Measurements on KAl3Si3O10(OH)2 (muscovite, along [110]) yield a longitudinal speed of sound of 8.1 km/s.

By experiment, one obtains for CaGeO3 (wollastonite) a longitudinal speed of sound of 6 km/s.

Measurements on Be4B (ceramic, 1.5% voids) yield a longitudinal speed of sound of 12 km/s.

By experiment, one obtains for NaCl (isotropic average from single-crystal constants, 750 K) a longitudinal speed of sound of 4.1 km/s.

Measurements on Sn (isotropic solid, 293 K) yield a longitudinal speed of sound of 3.3 km/s.

Measurements on EuO (Fm-3m, along [100], 78 K) yield a longitudinal speed of sound of 4.8 km/s.

By experiment, one obtains for GaAs (F-43m, zincblende, along [110], 298 K) a longitudinal speed of sound of 5.2 km/s.

Measurements on Si3N4 yield a longitudinal speed of sound of 11 km/s.

Measurements on SiO2 (along [100]) yield a longitudinal speed of sound of 5.7 km/s.

Measurements on MgSiO3 (orthorhombic perovskite, direction given as direction cosines to a, b, c, along [-0.0680 0.9440 0.3229], 298 K) yield a longitudinal speed of sound of 11 km/s.

By experiment, one obtains for K0.5Rb0.5Cl (Fm-3m, rock salt, Hill average from single-crystal constants, 300 K) a longitudinal speed of sound of 3.4 km/s.

Measurements on CaO (isotropic average from elastic moduli, 600 K) yield a longitudinal speed of sound of 7.9 km/s.

By experiment, one obtains for SiO2 (quartz, isotropic polycrystalline average) a longitudinal speed of sound of 6 km/s.

Measurements on MgAl5.2O8.8 (Fd-3m, spinel, isotropic average from single-crystal data, 298 K) yield a longitudinal speed of sound of 9.9 km/s.

Measurements on HgS (cinnabar) yield a longitudinal speed of sound of 2.4 km/s.

Measurements on NH4H2PO4 (45 degree Z-cut) yield a longitudinal speed of sound of 4.9 km/s.